{"formula": "CsReF6 (for Re, 300 K)", "source": "lab-measured", "effective paramagnetic moment [μB]": 1.5}
{"formula": "Y(Co0.87Al0.13)2 (for Co)", "source": "lab-measured", "effective paramagnetic moment [μB]": 2.5}